Laboratory data

AlPO4(H2O)2 (metavariscite) | experimental | unit cell a = 8.47 Å, b = 9.47 Å, c = 5.16 Å
CaS (fcc, 298 K) | experimental | unit cell a = 5.69 Å
Mn (Fm-3m, fcc, high-temperature allotrope) | experimental | unit cell a = 3.86 Å
YCo2 (Fd-3m, MgCu2 type) | experimental | unit cell a = 7.22 Å
Pu (monoclinic (α)) | experimental | unit cell a = 6.18 Å, b = 4.82 Å, c = 10.96 Å
NbO (primitive cubic, vacancy-ordered) | experimental | unit cell a = 4.21 Å
CaSnO3 (orthorhombic distorted perovskite) | experimental | unit cell a = 5.52 Å, b = 7.88 Å, c = 5.67 Å
NH4MgF3 (Pm-3m, cubic perovskite) | experimental | unit cell a = 4.06 Å
Cs2NaSmCl6 (Fm-3m, cubic elpasolite, 300 K) | experimental | unit cell a = 10.83 Å
Fe3C (cementite) | experimental | unit cell a = 5.09 Å, b = 6.74 Å, c = 4.52 Å
BN (P63/mmc, hexagonal) | experimental | unit cell a = 2.5 Å, c = 6.66 Å
(PbS)1.13TaS2 (orthorhombic misfit layer, PbS sublattice) | experimental | unit cell b = 5.78 Å
La2O3 (P-3m1, D5_2 type) | experimental | unit cell a = 3.94 Å, c = 6.14 Å
CrTa2O6 (monoclinic trirutile) | experimental | unit cell a = 4.74 Å, b = 4.74 Å, c = 9.3 Å
MoB2 (P6/mmm, C32) | experimental | unit cell a = 3.05 Å, c = 3.11 Å
YNiGe3 (SmNiGe3 type) | experimental | unit cell a = 21.66 Å, b = 4.1 Å, c = 4.09 Å